Measured properties

Experiments find that Au4Mn0.2Cr0.8 has a Curie temperature of 150 K. Experiment gives Ga0.1Cu0.9Cr2Se4 (Fd-3m, spinel, approximate value) a Curie temperature of 375 K.